Experimental results

According to lab measurements, Ca2Al2SiO7 (P-421m, melilite, 298 K) has a unit cell of a = 7.69 Å, c = 5.067 Å. According to lab measurements, BaPt(CN)4(H2O)4 has a unit cell of a = 12.278 Å, b = 13.882 Å, c = 6.641 Å. According to lab measurements, ZrCo2 (Fd-3m, MgCu2 (C15) type) has a unit cell of a = 6.901 Å. According to lab measurements, La3Ni13B2 (P6/mmm, 298 K) has a unit cell of c = 10.942 Å. In the laboratory, NaF (Fm-3m, villiaumite, rock salt, 298 K) shows a unit cell of a = 4.634 Å. In the laboratory, Ca11(SiO4)4O2S (jasmundite) shows a unit cell of a = 10.461 Å, c = 8.813 Å. According to lab measurements, Pa (alpha, body-centred tetragonal) has a unit cell of a = 3.931 Å, c = 3.236 Å. In the laboratory, CrSbO4 (P42/mnm, C4 (rutile) type) shows a unit cell of a = 4.59 Å, c = 3.05 Å.